Experimental results

In the laboratory, ZnSO4(H2O)6 (monoclinic) shows a density of 2.1 g/cm³.
According to lab measurements, Be (printed as specific gravity, 293 K) has a density of 1.9 g/cm³.
In the laboratory, PbMoO4 (I41/a) shows a density of 7 g/cm³.
According to lab measurements, TlHoTe2 (R-3m, α-NaFeO2 type) has a density of 7.5 g/cm³.
According to lab measurements, PbFe3(PO4)(SO4)(OH)6 (corkite) has a density of 4.3 g/cm³.
According to lab measurements, KO2 (tetragonal, 298 K) has a density of 2.1 g/cm³.
In the laboratory, Ca(UO2)2(SiO3)2(OH)2(H2O)5 (P21/c, beta-uranophane) shows a density of 3.9 g/cm³.
In the laboratory, IrB1.15 (tetragonal) shows a density of 17 g/cm³.